Experimental results

formula, source, Vickers hardness [kgf/mm²]
"W (polycrystal, spark plasma sintered, 90.6% dense, 298 K)", lab-measured, 333.5
"VSi2 (hexagonal, microhardness, 50 g load)", lab-measured, 1090
"Ge25C60 (amorphous, film, 10 gf load, Ge-doped C60 film, composition from flux ratio)", lab-measured, 450
Mo0.952Pt0.048 (411 K), lab-measured, 619